Experiment gives YBa2Cu3O7 (film, approximate, c-axis film on LaAlO3 (001)) a superconducting temperature of 92 K.
Experiments find that DyBa2Cu3O7 (ceramic, intragrain, oxygenated at 1 bar, oxygen content 7-delta above 6.8) has a superconducting temperature of 92 K.
Experiments find that Ba2YbCu3O7 has a superconducting temperature of 90 K.
Experiment gives Bi2Sr2CaCu2O8 (optimally doped, oxygen content 8+delta) a superconducting temperature of 90 K.